{"formula": "CaTiO3 (orthorhombic phase II, Pcmn setting, 298 K)", "source": "lab-measured", "unit cell": "a = 5.367 Å, b = 7.644 Å, c = 5.444 Å"}
{"formula": "Mg (P63/mmc, hcp, along a)", "source": "lab-measured", "unit cell": "a = 3.2 Å"}
{"formula": "Ba8.01Ga16.41Sn29.04Sb0.55 (I-43m, 2.9e+19 carriers per cm³, type-VIII clathrate, 300 K)", "source": "lab-measured", "unit cell": "a = 11.598 Å"}
{"formula": "Ti2AlC", "source": "lab-measured", "unit cell": "a = 3.056 Å, c = 13.623 Å"}
{"formula": "LiDy(PO3)4 (298 K)", "source": "lab-measured", "unit cell": "a = 16.26 Å, b = 7.026 Å, c = 9.578 Å"}
{"formula": "KPaF6", "source": "lab-measured", "unit cell": "a = 7.98 Å, b = 11.54 Å, c = 5.64 Å"}
{"formula": "KCl (Fm-3m, NaCl type, 298 K)", "source": "lab-measured", "unit cell": "a = 6.294 Å"}
{"formula": "CrY2S4 (orthorhombic, cell with halved c)", "source": "lab-measured", "unit cell": "b = 12.52 Å"}
{"formula": "Mn1.65Zn0.9Sn0.45O4 (I41/amd, hausmannite type, quenched from 1100 C)", "source": "lab-measured", "unit cell": "c = 9.047 Å"}
{"formula": "CaZn2Si2O7(H2O) (junitoite)", "source": "lab-measured", "unit cell": "a = 6.318 Å, b = 12.51 Å, c = 8.561 Å"}
{"formula": "Na3Li3Ga2F12 (Ia-3d, garnet)", "source": "lab-measured", "unit cell": "a = 12.305 Å"}
{"formula": "FeWO4 (wolframite)", "source": "lab-measured", "unit cell": "a = 4.732 Å, b = 5.708 Å, c = 4.965 Å"}